La1.85Sr0.15CuO4 was studied experimentally, and its superconducting temperature equals 36 K.
As measured, Ti80Nb20 (cold-deformed, before aging, with 0.09 wt% O) is found to have a superconducting temperature of 6.9 K.
In (mean free path 1870 nm) was studied experimentally, and its superconducting temperature equals 3.41 K.
Tl2Ba2Ca4Cu5O14 was studied experimentally, and its superconducting temperature equals 105 K.
As measured, La1.85Ba0.15CuO4 (oxygen stoichiometry approximate) is found to have a superconducting temperature of 36 K.
AgMo6S8 (R-3, Chevrel phase, rhombohedral) was studied experimentally, and its superconducting temperature equals 8.5 K.
PrRu4Sb12 (Im-3, filled skutterudite) was studied experimentally, and its superconducting temperature equals 1.04 K.
As measured, CuRh2S4 (Fd-3m, spinel) is found to have a superconducting temperature of 4.37 K.
As measured, Tl1.1Ba2Ca1.8Cu3.0O9.7 (P4/mmm, tetragonal Tl-1223) is found to have a superconducting temperature of 110 K.
As measured, NbSe2 (2Ha, distorted, charge-density-wave distorted modification) is found to have a superconducting temperature of 7.16 K.
Hg (solid, average isotopic mass 199.5) was studied experimentally, and its superconducting temperature equals 4.185 K.
YBa2Cu3O7 (film, oxygen content 7-delta, laser-ablated film on LaAlO3) was studied experimentally, and its superconducting temperature equals 86.3 K.
YBa2Cu3O6.6 was studied experimentally, and its superconducting temperature equals 53 K.
Mo4Nb33Ti11Ta34Zr11Y7 (Im-3m) was studied experimentally, and its superconducting temperature equals 6.7 K.
Sr0.9La0.1CuO2 (P4/mmm, infinite layer, optimum doping) was studied experimentally, and its superconducting temperature equals 42 K.
Sc3Rh was studied experimentally, and its superconducting temperature equals 0.88 K.
As measured, FeSe (approximate, bulk) is found to have a superconducting temperature of 8 K.
Nd1.85Ce0.15CuO4 (ceramic, onset, oxygen-deficient, reduced in pure argon, no zero resistance above 4.2 K) was studied experimentally, and its superconducting temperature equals 20 K.
Cr0.65Ir0.35 was studied experimentally, and its superconducting temperature equals 0.59 K.
Ti80Nb18Sb2 (cold-worked wire, quenched from 950 C before final working) was studied experimentally, and its superconducting temperature equals 6.65 K.
MgB2 (film, thin film for nanowire detectors) was studied experimentally, and its superconducting temperature equals 32 K.
URu2Si2 (I4/mmm, ThCr2Si2 type) was studied experimentally, and its superconducting temperature equals 1.3 K.
TlSr1.4La0.6CaCu2O7 (P4/mmm, polycrystal, 1212, nominal composition, optimal doping) was studied experimentally, and its superconducting temperature equals 90 K.
La1.84Sr0.16CuO4 (I4/mmm, K2NiF4 type) was studied experimentally, and its superconducting temperature equals 38 K.
As measured, UBe13 (zero field, entropy-conservation analysis, Al-flux grown) is found to have a superconducting temperature of 0.81 K.
SrTiO3 (1e+20 carriers per cm³, doped) was studied experimentally, and its superconducting temperature equals 0.47 K.
Bi2Sr2CaCu2O8 (Bi-2212, slightly overdoped) was studied experimentally, and its superconducting temperature equals 77 K.
AuTl2 (I4/mcm, CuAl2 type (C16), metastable, splat cooled) was studied experimentally, and its superconducting temperature equals 4.2 K.
As measured, Cr3Ru (annealed) is found to have a superconducting temperature of 3.3 K.
As measured, Tl2Ba2Ca2Cu3O10 (nominal oxygen content) is found to have a superconducting temperature of 125 K.
TaN (Fm-3m, NaCl type) was studied experimentally, and its superconducting temperature equals 10.4 K.
As measured, TlBa2CuO5 (tetragonal Tl-1201) is found to have a superconducting temperature of 25 K.